Values from experiment

compound	Debye temperature (lab-measured) [K]
Be (hcp, low-temperature value)	1440
Ho (hexagonal, low-temperature value)	191
Ti (from heat capacity near T = half theta, calorimetric)	355
CoSb3 (polycrystal, skutterudite)	307
BeO (polycrystal, bromellite, elastic, 298 K)	1270
Au (bulk metal, resistivity, 78 to 293 K)	192
Al2Tm (4.2 K)	230
MgO (calorimetric)	890
Cu	321
Ba8Ni6Ge40 (clathrate, calorimetric)	253.2
Ti3SiC2 (312 MAX phase, elastic)	784
SiO2 (alpha-quartz, elastic, 298 K)	572
Hg (solid, fitted where Cm = half of 3R, calorimetric)	100
Na (Im-3m, bcc, resistivity corrected to constant density, from data between one third of the Debye temperature and the Debye temperature, resistivity)	195
TaC0.78 (Fm-3m, B1 (NaCl type), calorimetric)	418
Mg0.8Fe1.2SiO4 (Fd-3m, spinel, from heat capacity at 350-700 K, calorimetric)	840
NaCl (Fm-3m)	321
Ti (hexagonal)	380
Sb (Debye fit where heat capacity is half the Dulong-Petit value, calorimetric)	200
W (low-temperature limit, calorimetric)	383
Ba8Ga16Ge30 (calorimetric)	288
Ba8Ga16Ge30 (p-type, diffraction)	267
CdTe (β, 80 K)	200
KNa3Al4Si4O16 (nepheline, hexagonal, Hill average of single-crystal stiffnesses, elastic, 298 K)	497.7
Bi (from heat capacity at T near half the Debye temperature, calorimetric)	120
Cd (cph, 298 K)	221
Ru (elastic)	512
K (elastic)	96.2
C (Fd-3m, diamond, quoted as acoustic-phonon Debye temperature, approximate)	2240
Hg (solid, calorimetric)	80
In (room temperature fit, calorimetric, 298 K)	129
YNi4.5Al0.5 (polycrystal, Haucke compound, calorimetric)	451